## Rb3In(PO4)2
Experimental results
monoclinic angle β: 90 °

## CaSO4(H2O)0.5 (powder, bassanite, deuterated, 298 K)
Experimental results
monoclinic angle β: 90 °

## Ti0.508Ni0.491Dy0.001 (B19' martensite, matrix phase of solution-treated 1 at.% Dy alloy, EDS composition, 298 K)
Experimental results
monoclinic angle β: 98 °

## La2FeCoO6 (powder, monoclinic double perovskite)
Experimental results
monoclinic angle β: 124 °

## Na2Ti7O15
Experimental results
monoclinic angle β: 96 °

## XeF6 (monoclinic, phase stable 18.6 to 49.47 C)
Experimental results
monoclinic angle β: 92 °

## NdTaO4 (monoclinic)
Experimental results
monoclinic angle β: 97 °

## Er2S2O
Experimental results
monoclinic angle β: 100 °

## Li2ZrO3
Experimental results
monoclinic angle β: 113 °

## Mn2TiP12
Experimental results
monoclinic angle β: 115 °

## Mg(NO3)2(H2O)6 (nitromagnesite)
Experimental results
monoclinic angle β: 93 °

## Na4Li5(BO3)3
Experimental results
monoclinic angle β: 107 °

## (NH4)Al1.85Fe1.15(PO4)3(H2O)2 (monoclinic)
Experimental results
monoclinic angle β: 109 °

## K6Ge2O7
Experimental results
monoclinic angle β: 127 °

## Tl2Te3 (monoclinic)
Experimental results
monoclinic angle β: 133 °

## Mg3Si4O10(OH)2 (talc, 2M1)
Experimental results
monoclinic angle β: 100 °